Measurements on CsSnI3 yield an exciton binding energy of 18 meV.
Measurements on Ge yield an exciton binding energy of 4.1 meV.
By experiment, one obtains for CdSe (P63mc, wurtzite, exciton Rydberg) an exciton binding energy of 16 meV.
Measurements on WS2 (monolayer, monolayer, from excited exciton series, low temperature) yield an exciton binding energy of 320 meV.
Measurements on ZnO (P63mc, wurtzite, A, B and C excitons very similar) yield an exciton binding energy of 60 meV.
Measurements on C (Fd-3m, diamond, indirect exciton) yield an exciton binding energy of 80 meV.
By experiment, one obtains for CuAlS2 (Γ4 exciton series, E parallel to c, 10 K) an exciton binding energy of 32 meV.
Measurements on GaN (P63mc, film, wurtzite, A exciton, from n=1 to n=2 separation, 3.5 K) yield an exciton binding energy of 25 meV.
Measurements on GaSb (free exciton) yield an exciton binding energy of 2.8 meV.
Measurements on GaAs (F-43m, zincblende) yield an exciton binding energy of 4.3 meV.
By experiment, one obtains for GaN (P63mc, wurtzite, A exciton) an exciton binding energy of 24 meV.
Measurements on AlSb (F-43m, zincblende) yield an exciton binding energy of 10 meV.